Task: give the experimental result for PbBi2S4 (total, n-type, 800 K).
Answer: thermal conductivity 0.65 W/(m K)

Task: give the experimental result for C (graphite, pyrolytic, along c, 2000 K).
Answer: thermal conductivity 0.813 W/(m K)

Q: What thermal conductivity has been measured for Pt (0.05% impurities, 273 K)?
A: 69.2 W/(m K).

Q: What thermal conductivity has been measured for Si3N4 (ceramic, β)?
A: 25 W/(m K).

Q: What thermal conductivity has been measured for Al2O3 (ceramic, density 3.8 g/cm3, approximate, 673 K)?
A: 13 W/(m K).

Task: give the experimental result for Ti (commercial purity, ASTM grade 1, 298 K).
Answer: thermal conductivity 16 W/(m K)

Task: give the experimental result for Fe3O4 (magnetite, 304 K).
Answer: thermal conductivity 7 W/(m K)

Task: give the experimental result for C (monolayer, graphene, single layer supported on SiO2, in the basal plane, 298 K).
Answer: thermal conductivity 600 W/(m K)

Q: What thermal conductivity has been measured for SiO2 (quartz, along c, 88.7 K)?
A: 43.3 W/(m K).

Task: give the experimental result for Fe (Armco iron, 0.023% C, 1073 K).
Answer: thermal conductivity 29.7 W/(m K)

Q: What thermal conductivity has been measured for Mo2B5 (approximate value, 1173 K)?
A: 27.2 W/(m K).

Q: What thermal conductivity has been measured for Pb (99.9% chemical lead, 378 K)?
A: 34 W/(m K).